Experimental results

Ca10(SiO4)0.66(PO4)4.68(SO4)0.66Cl2 (powder, hexagonal) | measured | unit cell a = 9.626 Å, c = 6.789 Å
GdPMo12O40(H2O)30 (Fd-3m, cubic, structure type B) | measured | unit cell a = 23.15 Å